Mo₂Ti₂AlC₃ is a metal ($E_g$ = 0 eV). How wide is the band gap in tetratitanium heptaoxide (Ti₄O₇)? It's around 0.25 eV.